Laboratory data

Measurements on EuBa2Cu3O7 (zero resistance) yield a superconducting temperature of 93.7 K.